| formula | unit cell, experimental |
|---|---|
| NbC0.98 | a = 4.47 Å |
| Gd2InNi1.78 (P4/mbm, U3Si2 type) | a = 7.429 Å, c = 3.707 Å |